Reported measurements

Nd2(MoO4)3 by measurement -> monoclinic angle β 108.54 °
NaNbO3 (monoclinic, pseudo-cubic subcell, synthetic, 298 K) by measurement -> monoclinic angle β 90.75 °
(NH4)11.41Na1.36Al13.36Si22.64O72.45(H2O)20.6 (phillipsite) by measurement -> monoclinic angle β 125.12 °
FeSbS (gudmundite) by measurement -> monoclinic angle β 90 °
CaCs2P2O7 by measurement -> monoclinic angle β 104.73 °
Mg(NO3)2(H2O)6 (monoclinic) by measurement -> monoclinic angle β 93 °
Sn2P2S6 (monoclinic, second modification) by measurement -> monoclinic angle β 123.99 °
Na2Fe3(PO4)3 (powder, alluaudite-type) by measurement -> monoclinic angle β 114.51 °
Ca2B6O11(H2O)13 (inyoite) by measurement -> monoclinic angle β 114.03 °
K2Mg(CO3)2(H2O)4 (baylissite) by measurement -> monoclinic angle β 114.5 °
Nd2(SO4)3(H2O)5 (monoclinic C2/c) by measurement -> monoclinic angle β 120.3 °
La0.9Sr0.1Ga0.8Mg0.2O2.85 (monoclinic) by measurement -> monoclinic angle β 90.06 °